Tl6SeI4 has a 1.86 eV bandgap. The conduction band of TlSbSe2 lies around 0.82 eV above its valence band.